Measured properties

Pr2O3 (298 K) by measurement -> formation enthalpy -1830 kJ/mol
FeBr2 (hexagonal, 298 K) by measurement -> formation enthalpy -248.9 kJ/mol
HgCl2 (298 K) by measurement -> formation enthalpy -230.1 kJ/mol
NiSi by measurement -> formation enthalpy -91.1 kJ/mol
BaCl2Ba(OH)2 (298 K) by measurement -> formation enthalpy -1824.4 kJ/mol
MgCr2O4 (spinel, 298 K) by measurement -> formation enthalpy -1777.8 kJ/mol
Sb2O4 (cervantite, 298.15 K) by measurement -> formation enthalpy -907.5 kJ/mol
HfRh (calorimeter at 1400 K) by measurement -> formation enthalpy -191.6 kJ/mol
CaAl2Si2O7(OH)2(H2O) (lawsonite, 298 K) by measurement -> formation enthalpy -4859 kJ/mol
BaI2(H2O)2 (monoclinic, 298 K) by measurement -> formation enthalpy -1218 kJ/mol
K2O2 (298 K) by measurement -> formation enthalpy -495.8 kJ/mol
KO2 (298 K) by measurement -> formation enthalpy -284.6 kJ/mol
LiF (298 K) by measurement -> formation enthalpy -612.5 kJ/mol
K2Be(SO4)2 (298 K) by measurement -> formation enthalpy -2672.3 kJ/mol
Pr2O3 by measurement -> formation enthalpy -1826 kJ/mol
ZnCO3 (R-3c, smithsonite, 298 K) by measurement -> formation enthalpy -818.9 kJ/mol
Ca2Al2SiO7 (gehlenite, 298.15 K) by measurement -> formation enthalpy -3985 kJ/mol
AuI (298 K) by measurement -> formation enthalpy 0.8 kJ/mol
Ca2(Al2Si)O7 (gehlenite, 298 K) by measurement -> formation enthalpy -3980 kJ/mol
Mg2TiO4 (298 K) by measurement -> formation enthalpy -2163.3 kJ/mol
K2S2 (298 K) by measurement -> formation enthalpy -432.2 kJ/mol
SiI4 (298 K) by measurement -> formation enthalpy -199 kJ/mol
SnO (298 K) by measurement -> formation enthalpy -286 kJ/mol
CrO3 by measurement -> formation enthalpy -620 kJ/mol